Experimental results

Measurements on Y2O3 (film, with Si) yield a size of the valence band offset of 1.6 eV.